By experiment, one obtains for Er0.9Pr0.1 (polycrystal, average per rare-earth atom) an effective paramagnetic moment of 9.25 μB.

By experiment, one obtains for BaMnO4 (for Mn) an effective paramagnetic moment of 1.8 μB.